Measured properties

According to lab measurements, Fe (specific gravity relative to water) has a density of 7.84 g/cm³.
According to lab measurements, SiO2 (amorphous, silica fiber, 99.999 wt% SiO2) has a density of 2.15 g/cm³.
In the laboratory, (NH4)4Ce(SO4)4 (298 K) shows a density of 2.3 g/cm³.
According to lab measurements, K2Mn2(SO4)3 has a density of 3.02 g/cm³.
In the laboratory, Lu2S3 (Ce-doped scintillator) shows a density of 6.2 g/cm³.
In the laboratory, Y3Al5O12 (garnet) shows a density of 4.6 g/cm³.
According to lab measurements, Mg3(PO4)2(H2O)8 (bobierrite, 288 K) has a density of 2.195 g/cm³.
In the laboratory, Ca(VO3)2(H2O)2 (P-1, metarossite, calculated from X-ray cell) shows a density of 2.8 g/cm³.
In the laboratory, FeAl2O4 (hercynite, cubic) shows a density of 4.265 g/cm³.
In the laboratory, LaCrO3 shows a density of 6.74 g/cm³.
According to lab measurements, Ca2ZnSi2O7 (hardystonite) has a density of 3.357 g/cm³.
According to lab measurements, Na2SO3 has a density of 2.6 g/cm³.